## SrPr2Fe2O7
Lab-measured results
magnetic order: antiferromagnetic

## DyCrO4 (I41/a, powder, scheelite)
Lab-measured results
magnetic order: antiferromagnetic

## DyPt2Si2
Lab-measured results
magnetic order: antiferromagnetic

## ErTiO3 (Pnma)
Lab-measured results
magnetic order: ferrimagnetic

## GdAg2Si2
Lab-measured results
magnetic order: antiferromagnetic

## ErAl (orthorhombic)
Lab-measured results
magnetic order: antiferromagnetic

## Cr (bulk form)
Lab-measured results
magnetic order: antiferromagnetic

## Ba0.2La0.8CoO3
Lab-measured results
magnetic order: ferromagnetic

## UGe2 (Cmcm, ZrSi2 type)
Lab-measured results
magnetic order: ferromagnetic

## La0.6Sr0.4MnO3 (film, 100 nm epitaxial film on SrTiO3 (001), strained)
Lab-measured results
magnetic order: ferromagnetic

## Sr0.56Ba0.44MnO3 (P4mm, tetragonal perovskite, G-type)
Lab-measured results
magnetic order: antiferromagnetic

## CrI3 (rhombohedral, bulk, ferromagnetic interlayer coupling at low temperature)
Lab-measured results
magnetic order: ferromagnetic

## Pt0.5Mn0.5 (polycrystal, annealed)
Lab-measured results
magnetic order: antiferromagnetic

## MnO (powder, 80 K)
Lab-measured results
magnetic order: antiferromagnetic

## BiFeO3 (R3c, rhombohedral R3c, G-type with long-period (~62 nm) spin cycloid)
Lab-measured results
magnetic order: antiferromagnetic

## UPt3
Lab-measured results
magnetic order: antiferromagnetic